Measured properties

[experimental] CeSb0.51Te0.47 (Fm-3m, rocksalt): unit cell = a = 6.399 Å
[experimental] NaAl(H2O)6(SO4)2(H2O)6 (Pa-3, sodium alum): unit cell = a = 12.213 Å
[experimental] K4MnBr6 (R-3c, powder, K4CdCl6 type): unit cell = a = 12.68 Å, c = 15.53 Å
[experimental] GdBrH2 (R-3m): unit cell = a = 3.819 Å, c = 31.003 Å